Experimental results

Q: What Néel temperature has been measured for Ce (P63/mmc, β (double close-packed hexagonal), cubic sites)?
A: 12.4 K.

Q: What Néel temperature has been measured for NiCl2(H2O)6?
A: 5.8 K.

Q: What Néel temperature has been measured for CaFe0.8Mg0.2Si2O6 (hedenbergite, natural Mg-substituted sample)?
A: 35 K.

Task: give the experimental result for GdVO3 (perovskite).
Answer: Néel temperature 118 K

Q: What Néel temperature has been measured for MnAs2O6 (approximate, incommensurate order)?
A: 12 K.

Q: What Néel temperature has been measured for EuTe (zero applied field)?
A: 9.6 K.

Task: give the experimental result for Cr3Se4.
Answer: Néel temperature 80 K

Q: What Néel temperature has been measured for Ca2Fe1.5Cr0.5O5 (Pnma, brownmillerite)?
A: 455 K.

Task: give the experimental result for RbEuFe4As4 (P4/mmm, 1144 type, helical ordering of Eu2+ sublattice).
Answer: Néel temperature 15 K

Q: What Néel temperature has been measured for Ce3PtIn11 (lower transition TN, between two antiferromagnetic phases, in 0.1 T)?
A: 2 K.

Q: What Néel temperature has been measured for Ce0.90La0.10Ru2Si2?
A: 2.7 K.

Task: give the experimental result for NdRu2Al10 (Cmcm, YbFe2Al10 type).
Answer: Néel temperature 2.4 K

Q: What Néel temperature has been measured for CuF2?
A: 69 K.

Q: What Néel temperature has been measured for EuIn3 (in 6.5 kOe field)?
A: 10 K.

Task: give the experimental result for La2Cu2O5.
Answer: Néel temperature 117 K

Q: What Néel temperature has been measured for TmNi2B2C?
A: 1.53 K.

Task: give the experimental result for KNiF3.
Answer: Néel temperature 247 K

Task: give the experimental result for Dy3Al5O12 (Ia-3d, powder, garnet, from maximum of d(chi T)/dT).
Answer: Néel temperature 2.55 K

Task: give the experimental result for TbMnO3 (perovskite, onset of spin density wave order).
Answer: Néel temperature 42 K

Task: give the experimental result for CsNiF3 (P63/mmc, hexagonal).
Answer: Néel temperature 2.7 K

Q: What Néel temperature has been measured for Gd6Br7C2 (upper of two magnetic transitions)?
A: 30 K.

Task: give the experimental result for TbCo2Si2 (I4/mmm, powder, ThCr2Si2 type).
Answer: Néel temperature 45 K

Q: What Néel temperature has been measured for GeNi2O4 (spinel, upper of two transitions)?
A: 12.1 K.

Task: give the experimental result for MnF2.
Answer: Néel temperature 67.4 K

Q: What Néel temperature has been measured for Mn0.79V0.23O (Fm-3m, NaCl type)?
A: 175 K.

Task: give the experimental result for Ca2HoRuO6 (double perovskite).
Answer: Néel temperature 12 K

Q: What Néel temperature has been measured for Mn0.3Fe0.7WO4 (upper of two listed values)?
A: 60.6 K.

Q: What Néel temperature has been measured for Fe51Mn34Ni15?
A: 311 K.

Task: give the experimental result for ErAlO3 (perovskite, approximate value).
Answer: Néel temperature 0.6 K

Q: What Néel temperature has been measured for UBi?
A: 285 K.

Task: give the experimental result for Fe1.14Te (incommensurate spiral order, with simultaneous structural transition).
Answer: Néel temperature 63 K

Q: What Néel temperature has been measured for GeCu2O4 (spinel)?
A: 33 K.